Laboratory data

## PbTi0.343Zr0.5684V0.0686Cd0.01W0.01O3 (ceramic, poled)
Measured results
piezoelectric coefficient d33: 310 pC/N

## K0.5Na0.5NbO3 (0.5% Mn-doped, flux grown)
Measured results
piezoelectric coefficient d33: 270 pC/N

## K0.475Na0.475Li0.05Nb0.95Ta0.05O3 (ceramic, 298 K)
Measured results
piezoelectric coefficient d33: 200 pC/N

## PbZr0.53Ti0.47O3 (ceramic, approximate, near morphotropic phase boundary)
Measured results
piezoelectric coefficient d33: 350 pC/N

## Pb(Ni0.3333Sb0.6667)0.02(Zr0.52Ti0.48)0.98O3 (ceramic, perovskite, poled, mixed tetragonal and rhombohedral phases)
Measured results
piezoelectric coefficient d33: 301 pC/N

## CaBi4Ti3.95V0.05O15
Measured results
piezoelectric coefficient d33: 14 pC/N

## BaTiO3 (ceramic, pressed and sintered, multimodal powder)
Measured results
piezoelectric coefficient d33: 163 pC/N

## K0.4365Na0.5335Li0.03Nb0.8Ta0.2O3 (ceramic, poled, sintered 1120 C 8 h)
Measured results
piezoelectric coefficient d33: 233 pC/N

## Li0.06(Na0.5K0.5)0.94NbO3
Measured results
piezoelectric coefficient d33: 124 pC/N

## (Bi0.5Na0.5)0.94Ba0.06TiO3 (ceramic, perovskite, morphotropic phase boundary composition)
Measured results
piezoelectric coefficient d33: 125 pC/N

## PbIn0.14Mg0.1333Nb0.4067Ti0.32O3 (ceramic, <001> textured 97%, contains 5% BaTiO3 templates)
Measured results
piezoelectric coefficient d33: 927 pC/N

## Bi0.5K0.5TiO3 (ceramic)
Measured results
piezoelectric coefficient d33: 69 pC/N

## Bi4Ti3O12 (film, screen-printed thick-film ceramic)
Measured results
piezoelectric coefficient d33: 4 pC/N

## Pb0.93La0.07(Zr0.6Ti0.4)0.9825O3 (perovskite)
Measured results
piezoelectric coefficient d33: 710 pC/N

## Pb(Zn0.3333Nb0.6667)0.955Ti0.045O3 ([001]-poled, multidomain, effective 4mm symmetry, 298 K)
Measured results
piezoelectric coefficient d33: 2000 pC/N

## PbZr0.52Ti0.48O3 (ceramic, polarized ceramic)
Measured results
piezoelectric coefficient d33: 223 pC/N